Laboratory data

formula & method & refractive index \\
\hline
ZrO2 (film, at 550 nm, reactive low-voltage ion plated, unheated substrate) & experiment & 2.2 \\
BeAl2O4 (alexandrite, 0.04-0.12 at.% Cr-doped, along b, 298 K) & experiment & 1.7421 \\
AgI (at 589 nm, iodyrite, in the basal plane) & experiment & 2.218 \\
KF(H2O)2 (at 589 nm, middle principal value, 298 K) & experiment & 1.352 \\